Laboratory data

In the laboratory, YRu2 shows a superconducting temperature of 2.4 K. According to lab measurements, La3Ni2B2N3 has a superconducting temperature of 15 K. According to lab measurements, Ti60Zr5Nb35 (polycrystal, cold-worked wire, aged at 500 C, possibly precipitated) has a superconducting temperature of 8.6 K. According to lab measurements, URu2Si2 (high-quality crystal, current along a) has a superconducting temperature of 1.4 K.